Experimental results

Q: What Néel temperature has been measured for CoO (fcc cation lattice)?
A: 291 K.